Experimental results

compound, source, reflectance [%]
"PtFe (P4/mmm, at 546 nm, tetraferroplatinum, natural mineral)", experimental, 61.3
"Ag4MnSb2S6 (samsonite, rounded value)", experimental, 28
Al (at 750 nm), experimental, 88
"Pb4(CO3)Cl6(H2O) (at 546 nm, barstowite, polished section, higher of two anisotropic values)", experimental, 13.4
"V (at 600 nm, vacuum arc-melted, polished, rms roughness 0.17 um, 298 K)", experimental, 58.3
"C (at 589 nm, graphite, minimum of anisotropic reflectance)", experimental, 5
"GeO2 (P42/mnm, at 650 nm, argutite (rutile type))", experimental, 10.93
"Ag2Te (at 589 nm, hessite, monoclinic)", experimental, 37.9